{"formula": "NiFe2O4 (Fd-3m, spinel, approximate)", "source": "experimental", "saturation magnetisation [T]": 0.32}
{"formula": "MnFe2O4 (298 K)", "source": "experimental", "saturation magnetisation [T]": 0.49}